Laboratory data

According to lab measurements, V3Si (cubic, plastically deformed under 10%, 24.9 at% Si, 293 K) has a unit cell of a = 4.725 Å.
According to lab measurements, Au0.84In0.16 (P63/mmc, powder, hcp ζ, quenched from 475 °C, 303 K) has a unit cell of a = 2.905 Å, c = 4.788 Å.
In the laboratory, Cu3SbSe4 (tetragonal, sphalerite-like) shows a unit cell of a = 5.654 Å, c = 11.256 Å.
In the laboratory, Au3Dy3Sb4 (I-43d, Au3Y3Sb4 type) shows a unit cell of a = 9.811 Å.
According to lab measurements, ErTl3 (Pm-3m, ordered Cu3Au type) has a unit cell of a = 4.659 Å.
In the laboratory, FeCl3 (hR8, hexagonal axes) shows a unit cell of a = 6.06 Å.
In the laboratory, CaSnOSiO4 (malayaite) shows a unit cell of a = 7.149 Å, b = 8.906 Å, c = 6.667 Å.
In the laboratory, Ba(Fe0.5Mo0.5)O2.75 (perovskite, (NH4)3FeF6 type) shows a unit cell of a = 8.08 Å.